compound	standard entropy (experimental) [J/(mol K)]
ReCl3 (298 K)	129